Reported measurements

compound & method & optical gap [eV] \\
\hline
WO3 (film, indirect, crystalline spin-coated film annealed at 500 C, transmittance) & experiment & 3.37 \\